[lab-measured] BaFeF4 (BaMnF4 type): magnetic order = antiferromagnetic
[lab-measured] Fe2Mn2O7 (P2/m, monoclinic layered perovskite): magnetic order = ferromagnetic
[lab-measured] MnBi (nickel arsenide type): magnetic order = ferromagnetic
[lab-measured] Pd2MnIn: magnetic order = antiferromagnetic
[lab-measured] MnBi2Te4 (R-3m): magnetic order = antiferromagnetic
[lab-measured] LaFeO3 (orthorhombic perovskite, G-type ordering): magnetic order = antiferromagnetic
[lab-measured] Sc2CoIr5B2: magnetic order = ferromagnetic
[lab-measured] Co (αCo (fcc)): magnetic order = ferromagnetic
[lab-measured] Y3Co11B4: magnetic order = ferromagnetic
[lab-measured] YbVO3 (perovskite, canted): magnetic order = antiferromagnetic
[lab-measured] MnCo0.53Fe0.47P (polycrystal, zero field, below transition to ferromagnetic phase, 255 K): magnetic order = antiferromagnetic
[lab-measured] GdNi (Cmcm, CrB type): magnetic order = ferromagnetic
[lab-measured] Fe3Si4O10(OH)2 (powder, minnesotaite, natural mineral, ideal formula, moments in sheet planes): magnetic order = antiferromagnetic
[lab-measured] CuInVO5: magnetic order = antiferromagnetic
[lab-measured] Pr0.7Gd0.3B4: magnetic order = antiferromagnetic
[lab-measured] TbMnO3 (orthorhombically distorted perovskite, spiral (cycloidal) Mn spin order below about 27 K): magnetic order = antiferromagnetic
[lab-measured] BaZnFe17O27 (W-type): magnetic order = ferrimagnetic
[lab-measured] Cs2CuCl4(H2O)2 (P42/mnm, K2CuCl4·2H2O type): magnetic order = ferromagnetic
[lab-measured] CeRu2Al10: magnetic order = antiferromagnetic
[lab-measured] LiCoPO4: magnetic order = antiferromagnetic
[lab-measured] LuMnO3 (Pnma, orthorhombic GdFeO3 type, E-type): magnetic order = antiferromagnetic
[lab-measured] TbH2 (cubic): magnetic order = antiferromagnetic
[lab-measured] GaV4S8 (R3m): magnetic order = ferromagnetic
[lab-measured] Fe3GeTe2 (two-dimensional van der Waals material, helical phase also reported): magnetic order = ferromagnetic